compound, source, linear thermal expansion coefficient [10⁻⁶/K]
"Mo5SiB2 (T2, tetragonal D8, 1573 K)", experimental, 8.5
Zr (298 K), experimental, 6.2
Fe (773 K), experimental, 16.4
"Os (polycrystal, 823 K)", experimental, 6.9
"Hf (polycrystal, hcp, annealed iodide-process metal, 298 K)", experimental, 5.9
"YLiF4 (tetragonal, along a, 300 K)", experimental, 13
Fe (room temperature or 0-100 C mean), experimental, 12.1
"HfO2 (ceramic, monoclinic, mean up to the upper temperature)", experimental, 5.5
Ge (250 to 300 K), experimental, 6
"Pu (Fm-3m, δ, mean over phase range, on heating)", experimental, -8.2
Sn (gray), experimental, 5.3
"BeO (ceramic, sintered, density 2.8 g/cm3, 298 to 573 K)", experimental, 6.8
AlAs (300 K), experimental, 4.28
"Be (polycrystal, commercial sheet)", experimental, 11.5
V (90 K), experimental, 5.11
Al2O3, experimental, 7
"LiAlSi4O10 (ceramic, beta-spodumene solid solution, synthetic, Li2O:Al2O3:SiO2 1:1:8)", experimental, 0.3
"SiO2 (β2 tridymite, mean from room temperature, includes phase transitions, 298 to 773 K)", experimental, 19.35
"AlN (P63mc, wurtzite, along c, 293 to 1073 K)", experimental, 4.2
"BeO (ceramic, commercial substrate, 298 to 773 K)", experimental, 7.5
"CdF2 (Fm-3m, fluorite, 295 K)", experimental, 22
"Si3N4 (ceramic, hot-pressed, 298 to 1273 K)", experimental, 4.1
"Cu2SnS3 (cubic, 300 K)", experimental, 7.8
"LiAlSi2O6 (spodumene, d100 spacing, along a*, 297 to 1033 K)", experimental, 6
"LiIO3 (hexagonal, along c)", experimental, 48
"Al2O3 (R-3c, ceramic, α, dense ceramic, probably mean from room temperature, 1173 K)", experimental, 8.06
La1.8Dy0.2Mo2O9, experimental, 11
"GdB4 (ceramic, quasi-isotropic mean, pressed and sintered, 293 to 1273 K)", experimental, 7
"Cr0.495V0.505 (well-annealed alloy, 50 wt% Cr, provisional values, 293 K)", experimental, 7.9
"Al (99.996% pure, 293 to 373 K)", experimental, 23.86
"Cu (polycrystal, oxygen-free copper C10200, 293 to 573 K)", experimental, 17.6
Gd2SiO5 (along [001]), experimental, 6.4